[experimental] Fe0.7Mn0.3 (γ, fcc, disordered alloy): magnetic order = antiferromagnetic
[experimental] Cs2CuF4 (K2NiF4 type): magnetic order = ferromagnetic
[experimental] DyFeO3 (low-temperature state, below reorientation transition): magnetic order = antiferromagnetic
[experimental] UCu2Ge2: magnetic order = ferromagnetic
[experimental] La0.64Pb0.36MnO3 (orthorhombic): magnetic order = ferromagnetic
[experimental] LaMnO3 (distorted perovskite): magnetic order = antiferromagnetic
[experimental] DyNi2B2C (coexists with superconductivity): magnetic order = antiferromagnetic
[experimental] HoFe2Si2: magnetic order = antiferromagnetic
[experimental] UCuP2 (tetragonal): magnetic order = ferromagnetic
[experimental] EuTi0.95Nb0.05O3: magnetic order = antiferromagnetic
[experimental] (Cr0.85Mn0.15)2GeC (weak itinerant ferromagnet): magnetic order = ferromagnetic
[experimental] FeBe5 (MgCu2 type (C15)): magnetic order = ferromagnetic
[experimental] La12Fe57.5As41: magnetic order = ferromagnetic
[experimental] Co90Fe10: magnetic order = ferromagnetic
[experimental] LaMnO3 (orthorhombic perovskite): magnetic order = antiferromagnetic
[experimental] BaV10O15 (Pbca): magnetic order = antiferromagnetic